Values from experiment

Q: What Knoop hardness has been measured for SiC (F-43m, 3C)?
A: 28.8 GPa.